{"formula": "GdAu (Pm-3m, CsCl type)", "source": "experimental", "Néel temperature [K]": 37}
{"formula": "TbMnO3 (Pnma, orthorhombic Pbnm, onset of incommensurate sinusoidal spin-density-wave order)", "source": "experimental", "Néel temperature [K]": 41}
{"formula": "(NH4)2FeF5 (Pbcn, α)", "source": "experimental", "Néel temperature [K]": 7.5}
{"formula": "Nd (P63/mmc, dhcp, ordering of cubic sites)", "source": "experimental", "Néel temperature [K]": 7.5}
{"formula": "U0.6Th0.4O2 (approximate)", "source": "experimental", "Néel temperature [K]": 2.4}
{"formula": "Tm (sine-wave order)", "source": "experimental", "Néel temperature [K]": 57}
{"formula": "Mn3Pt0.95Rh0.05", "source": "experimental", "Néel temperature [K]": 465}
{"formula": "Na2Ni3(OH)2(PO4)2 (C2/m, powder, monoclinic)", "source": "experimental", "Néel temperature [K]": 33}
{"formula": "UNi2Ge2", "source": "experimental", "Néel temperature [K]": 74}
{"formula": "KCuF3", "source": "experimental", "Néel temperature [K]": 40}
{"formula": "Mn2Pd3", "source": "experimental", "Néel temperature [K]": 653}
{"formula": "Mn3Zn0.96N", "source": "experimental", "Néel temperature [K]": 185}
{"formula": "LuMnO3 (P63cm, hexagonal)", "source": "experimental", "Néel temperature [K]": 91}
{"formula": "Mn3Si (Heusler type)", "source": "experimental", "Néel temperature [K]": 21}
{"formula": "EuCr3(BO3)4 (approximate value)", "source": "experimental", "Néel temperature [K]": 9}
{"formula": "NiS (P63/mmc, NiAs type, approximate, first-order transition, strongly dependent on sulfur content)", "source": "experimental", "Néel temperature [K]": 263}